Reported measurements

Li2TiO3 (ceramic, β, biphasic sample, nominal 50 mol% Li2TiO3 in Li4SiO4) | measured | monoclinic angle β 99.816 °
Ca6Si6O17(OH)2 (xonotlite, monoclinic) | measured | monoclinic angle β 90.34 °
(H3O)(UO2)(SeO4)(HSeO3) (P21/n setting) | measured | monoclinic angle β 97.88 °
NH4MnF4(H2O)2 | measured | monoclinic angle β 131.85 °
As2O3 (claudetite) | measured | monoclinic angle β 94 °
Na2Fe2F7 (monoclinic weberite type (Z = 16), 298 K) | measured | monoclinic angle β 99.97 °
VSO4(H2O)6 | measured | monoclinic angle β 98.8 °
H0.9MoO3 | measured | monoclinic angle β 93.7 °
SO3 (polymeric (SO3)n) | measured | monoclinic angle β 109.15 °
RbTb(SO4)2(H2O)4 (powder) | measured | monoclinic angle β 95.97 °
FeSO4(H2O)4 (rozenite) | measured | monoclinic angle β 90.5 °
Pr3Br(SiS4)2 | measured | monoclinic angle β 97.5 °
RbGd(SO4)2(H2O)4 (powder) | measured | monoclinic angle β 96.13 °
Hg3CrO4S2 (edoylerite, monoclinic) | measured | monoclinic angle β 118.75 °
Al11Co4 (monoclinic Al11Co4) | measured | monoclinic angle β 107.88 °
Sr2V(PO4)2(H2PO4) | measured | monoclinic angle β 125.35 °